CsCoFeF6 (cubic) | experimental | unit cell a = 10.4 Å